compound & method & Young's modulus [GPa] \\
\hline
Au19Fe2 & experiment & 88.5 \\
Cu (along [111]) & experiment & 194 \\
Mo (bcc, 293 K) & experiment & 320 \\
As0.05Se0.95 (amorphous) & experiment & 10.3 \\
Al2O3 (along fibre) & experiment & 470 \\
Ag (fcc, low-temperature limit) & experiment & 87.02 \\
Ta (Im-3m, bcc, approximate, commercially pure metal, 294 K) & experiment & 186 \\
Al68.7Pd21.7Mn9.6 (icosahedral quasicrystal) & experiment & 166 \\
Cu0.706Zn0.294 (polycrystal, 70-30 brass, nominal composition) & experiment & 110 \\
SiC (ceramic, sintered, mean over range, 300 to 1260 K) & experiment & 400 \\
Cd (hexagonal) & experiment & 63 \\
Al (approximate) & experiment & 65 \\
Ir (polycrystal, 298 K) & experiment & 561 \\
Ag (polycrystal, annealed, 99.95% pure, 298 K) & experiment & 82 \\
Al2SiO4F2 (topaz, along a) & experiment & 225.9 \\
Ni0.8Mo0.2 (film, electrodeposited, 29 wt% Mo, about 6 nm grains) & experiment & 189 \\
Cu (commercially pure) & experiment & 130 \\
Co65Ti20W15 (amorphous, spark plasma sintered, 99.6% dense) & experiment & 176 \\
SiC (whisker, tensile along whisker axis) & experiment & 480 \\
ZnO (film, sputtered on SiN/Si) & experiment & 114.6 \\
Hf (533 K) & experiment & 118 \\
KAlSi2O6 (ceramic, leucite, made by heat-treating a geopolymer) & experiment & 65 \\
C (diamond, rounded typical value) & experiment & 1000 \\
BN (ceramic, hot-pressed, parallel orientation, 573 K) & experiment & 60.6 \\